In the laboratory, CaMg2 (Laves phase, 298 K) shows a formation enthalpy of -40 kJ/mol.

According to lab measurements, RbCl (298 K) has a formation enthalpy of -431 kJ/mol.

In the laboratory, Mn7C3 shows a formation enthalpy of -130 kJ/mol.

According to lab measurements, U3O8 (298 K) has a formation enthalpy of -3570 kJ/mol.

According to lab measurements, NH4F (hexagonal, 298 K) has a formation enthalpy of -467 kJ/mol.

In the laboratory, FeCO3 (298 K) shows a formation enthalpy of -748 kJ/mol.

According to lab measurements, Fe4(Fe(CN)6)3 has a formation enthalpy of 1180 kJ/mol.

In the laboratory, SnBr2 (298 K) shows a formation enthalpy of -260 kJ/mol.

According to lab measurements, AuCl3 (298 K) has a formation enthalpy of -117 kJ/mol.

In the laboratory, Na2S2 shows a formation enthalpy of -412 kJ/mol.

According to lab measurements, HgI2 (298 K) has a formation enthalpy of -106 kJ/mol.

According to lab measurements, Zn(NO3)2(H2O)6 (298 K) has a formation enthalpy of -2310 kJ/mol.

According to lab measurements, VO (298 K) has a formation enthalpy of -440 kJ/mol.

According to lab measurements, BaS has a formation enthalpy of -428 kJ/mol.

According to lab measurements, Na2C2 has a formation enthalpy of 17 kJ/mol.

In the laboratory, MnS (298 K) shows a formation enthalpy of -214 kJ/mol.

According to lab measurements, CsClO3 (298.15 K) has a formation enthalpy of -412 kJ/mol.

In the laboratory, Pb(OH)2 (precipitated, 298 K) shows a formation enthalpy of -516 kJ/mol.

According to lab measurements, FeS2 (β, cubic) has a formation enthalpy of -174 kJ/mol.

According to lab measurements, CsBr (298 K) has a formation enthalpy of -406 kJ/mol.

In the laboratory, Co(OH)2 (293 K) shows a formation enthalpy of -549 kJ/mol.

In the laboratory, IBr (298 K) shows a formation enthalpy of -10 kJ/mol.

In the laboratory, PuOCl (298 K) shows a formation enthalpy of -931 kJ/mol.

In the laboratory, CuCl2(NH3)6 shows a formation enthalpy of -874 kJ/mol.

In the laboratory, PH4I (298 K) shows a formation enthalpy of -70 kJ/mol.

In the laboratory, TiN (face-centred cubic, 298 K) shows a formation enthalpy of -337 kJ/mol.

According to lab measurements, Bi2Se3 (298 K) has a formation enthalpy of -150 kJ/mol.

In the laboratory, S (monoclinic, relative to rhombic sulfur, 298 K) shows a formation enthalpy of 0.3 kJ/mol.

According to lab measurements, PbTe (cubic) has a formation enthalpy of -68 kJ/mol.

In the laboratory, Ca2V2O7 (298 K) shows a formation enthalpy of -3080 kJ/mol.

In the laboratory, Am(OH)3 (crystalline, from enthalpy of solution in 6 M HCl, 298.15 K) shows a formation enthalpy of -1340 kJ/mol.

According to lab measurements, SnI2 (298 K) has a formation enthalpy of -149 kJ/mol.